Laboratory data

Experiment gives Y2O3 a Knoop hardness of 720 kgf/mm².

Experiment gives GaP (F-43m, zinc-blende) a Knoop hardness of 950 kgf/mm².